Values from experiment

formula & method & reflectance [%] \\
\hline
NaCl (at 82000 nm) & experiment & 25.8 \\
TiO2 (P42/mnm, rutile, visible light, polished section, in the basal plane) & experiment & 20 \\
Fe3O4 (Fd-3m, at 470 nm, magnetite) & experiment & 20.2 \\
Mn (at 546 nm) & experiment & 59.5 \\
Pb3Sn4FeSb2S14 (at 700 nm, cylindrite, R1, lower of two polarisations) & experiment & 29 \\
Al (film, at 650 nm, fresh vacuum-deposited surface) & experiment & 90.3 \\
FeS (at 650 nm, mackinawite, minimum of bireflectance, natural mineral) & experiment & 23.2 \\
Pb21Sb23S55Cl (at 700 nm, dadsonite, R1, lower of two polarised values) & experiment & 35.3 \\